| formula | unit cell, lab-measured |
|---|---|
| GaPO4(H2O)2 (orthorhombic) | a = 9.9 Å, b = 8.59 Å, c = 9.57 Å |
| K2Au2GeS4 (monoclinic) | a = 7.64 Å, b = 14.78 Å, c = 8.99 Å |
| LaCo4Sb10.1Sn1.9 (Im-3, filled skutterudite) | a = 9.08 Å |
| HfB2 (P6/mmm, C32, B-rich) | a = 3.14 Å, c = 3.47 Å |
| Ca(Fe0.5Mo0.5)O3 (perovskite, orthorhombic) | a = 5.53 Å, b = 7.73 Å, c = 5.42 Å |
| Cu0.5Fe1.25Sn1.25S4 (Fd-3m, spinel) | a = 10.35 Å |
| Pd2Ga0.4P0.6 (hexagonal) | a = 6.58 Å, c = 3.41 Å |
| Au3Lu3Sb4 (I-43d, Au3Y3Sb4 type) | a = 9.72 Å |